Measured properties

composition & method & exciton binding energy [meV] \\
\hline
GaN (free exciton) & experiment & 27 \\
ZnO (P63mc, wurtzite, A valence band exciton) & experiment & 60 \\
Cu2O (ground-state exciton effective Rydberg) & experiment & 140 \\
CuCl (film, transverse exciton, from Kramers-Kronig analysis at small q) & experiment & 170 \\
InP (1.6 K) & experiment & 5.1 \\
GaN (bulk) & experiment & 25 \\
CdS (P63mc, wurtzite, B exciton) & experiment & 28 \\
C (Fd-3m, diamond, free exciton) & experiment & 90 \\
CdS (P63mc, wurtzite) & experiment & 29 \\
InP & experiment & 4.8 \\
ZnSe (F-43m, zincblende) & experiment & 19.9 \\
Cu2O & experiment & 140 \\
GaAs (exciton Rydberg energy) & experiment & 4.2 \\
CuAlSe2 (A (Γ4) exciton, 10 K) & experiment & 24 \\
GaAs (1s exciton) & experiment & 4.2 \\
GaSe (Wannier-Mott exciton, from n = 1, 2, 3 absorption lines, 10 K) & experiment & 20.6 \\